formula & method & Néel temperature [K] \\
\hline
MnCl2(H2O)4 & experiment & 1.68 \\
MnO (powder) & experiment & 110 \\
RuSr2GdCu2O8 (P4/mmm, Gd spin order) & experiment & 2.5 \\
Er0.8Tb0.2Ni2B2C & experiment & 6.9 \\
Mn3PtN0.045 (approximate) & experiment & 555 \\
BiFeO3 (long-wavelength spin cycloid below TN) & experiment & 640 \\
CaMnO3 (perovskite, approximate, G-type order) & experiment & 125 \\
PuCl3 & experiment & 4.5 \\
Ba(Fe0.961Rh0.039)2As2 & experiment & 55.5 \\
Cs2MnCl4(H2O)2 & experiment & 1.8 \\
DyMo6S8 (Chevrel) & experiment & 0.4 \\
Pb3Fe2MoO9 (cubic perovskite) & experiment & 310 \\
Rb2FeF4 (I4/mmm, K2NiF4 type) & experiment & 56 \\
HoRh2Si2 (polycrystal) & experiment & 27 \\
TbCoSn (Pnma, TiNiSi type) & experiment & 20.5 \\
MnGeO3 (ceramic) & experiment & 11.1 \\
Lu2Fe16.5Ru0.5 & experiment & 208 \\
Ce2PdGa12 (P4/nbm) & experiment & 11 \\
TbMnO3 (orthorhombic GdFeO3-type, Mn sublattice, approximate) & experiment & 46 \\
CeScGe & experiment & 47 \\
Dy3Ga5O12 (Ia-3d, garnet) & experiment & 0.36 \\
FeWO4 & experiment & 75.9 \\
ZnCr2O4 (spinel) & experiment & 12 \\
USb2 (P4/nmm, Cu2Sb type) & experiment & 206 \\
MnOOH (manganite) & experiment & 40 \\
CeRuSn2.85 (Sn-deficient CeRuSn3) & experiment & 4 \\
Nd0.031Sm0.469Sr0.5MnO3 (perovskite, charge-ordered antiferromagnetic state) & experiment & 113 \\
DyCrO3 (Cr sublattice ordering) & experiment & 146 \\
USnNi (F-43m, MgAgAs type) & experiment & 40 \\
FeCl3 & experiment & 8.76 \\
SmTi2Al20 (Fd-3m, CeCr2Al20 type) & experiment & 6.5 \\
CoO (face-centered cubic) & experiment & 291 \\